Experimental results

[experimental] Ag (self-diffusion, for Ag, 1033 K): diffusion coefficient = 1.6e-10 cm²/s
[experimental] Ge (for Sb, 923 K): diffusion coefficient = 2.5e-13 cm²/s
[experimental] Pr0.2Ce0.4Zr0.4O2 (bulk, oxygen-deficient, Ni-loaded catalyst, for O, 973 K): diffusion coefficient = 4.8e-12 cm²/s
[experimental] CoO (chemical diffusion coefficient, undoped, pO2 10^-2.5 atm, for Co, 1373 K): diffusion coefficient = 1.43e-06 cm²/s
[experimental] Ag0.95Cd0.05 (for Cd, 1173 K): diffusion coefficient = 6.1e-09 cm²/s
[experimental] Ti (P63/mmc, α, for C, 1055 K): diffusion coefficient = 4.75e-09 cm²/s
[experimental] Ag2S (interdiffusion, about 5 mol% concentration difference, for Cu, 693 K): diffusion coefficient = 1.65e-05 cm²/s
[experimental] SiO2 (amorphous, literature values vary by orders of magnitude with concentration and ambient, for B, 1373 K): diffusion coefficient = 4.6e-17 cm²/s
[experimental] Fe (γ, for N, 1373 K): diffusion coefficient = 3.8e-07 cm²/s
[experimental] Ge (for Cu, 1123 K): diffusion coefficient = 4e-05 cm²/s
[experimental] Si (for V, 1373 K): diffusion coefficient = 1e-07 cm²/s
[experimental] Ti0.9610Mo0.0045Zr0.0345 (Im-3m, bcc, ternary interdiffusion, main coefficient ZrZr, Ti as solvent, for Zr, 1373 K): diffusion coefficient = 8.29e-09 cm²/s
[experimental] TiO2 (P42/mnm, rutile, for O, along c, 1079 K): diffusion coefficient = 3.2e-16 cm²/s
[experimental] Fe (austenite, 4 at% C, for C, 1121 K): diffusion coefficient = 6.7e-08 cm²/s
[experimental] UO2 (effective, from in-pile release analysis, for Xe, 1562 K): diffusion coefficient = 1.15e-14 cm²/s
[experimental] CdSe (for Se, 973 K): diffusion coefficient = 2.44e-11 cm²/s
[experimental] CdTe (slow component of two-part profile, Hg pressure 2 atm, for Hg, 673 K): diffusion coefficient = 4.93e-15 cm²/s
[experimental] CdTe (bulk diffusion, for Cu, 300 K): diffusion coefficient = 3e-12 cm²/s
[experimental] Ti0.8977Mo0.0599Zr0.0424 (Im-3m, bcc, ternary interdiffusion, main coefficient MoMo, Ti as solvent, for Mo, 1373 K): diffusion coefficient = 6.45e-10 cm²/s
[experimental] Co0.311Ni0.656Fe0.033 (fcc, ternary interdiffusion, main coefficient, Fe as solvent, for Ni, 1588 K): diffusion coefficient = 8.8e-10 cm²/s
[experimental] Cu0.745Zn0.255 (for Zn, 1053 K): diffusion coefficient = 3.8e-09 cm²/s
[experimental] Fe (α, for Fe, 1073 K): diffusion coefficient = 3e-12 cm²/s
[experimental] Be (Cu-Be interdiffusion in Be-rich solid solution, for Cu, 1113 K): diffusion coefficient = 5.1e-10 cm²/s
[experimental] Pb (initial concentration 0.12 at% Ag, for Ag, 558 K): diffusion coefficient = 9.1e-08 cm²/s